Laboratory data

In the laboratory, SrTiO3 (density-of-states, all ellipsoids, n-type reduced or doped, 78 K) shows an electron mass of 6 m_e.

According to lab measurements, Si (averaged mass of a single valley) has an electron mass of 0.32 m_e.